{"formula": "CuInTe2 (density-of-states, from transport analysis)", "source": "experimental", "electron mass [m_e]": 0.16}
{"formula": "GaP (X valley, transverse, 298 K)", "source": "experimental", "electron mass [m_e]": 0.25}
{"formula": "PbSe (band curvature mass, longitudinal, 298 K)", "source": "experimental", "electron mass [m_e]": 0.085}
{"formula": "Hg0.81Cd0.19Te (1.1e+18 carriers per cm³, at Fermi level, degenerate n-type, 300 K)", "source": "experimental", "electron mass [m_e]": 0.034}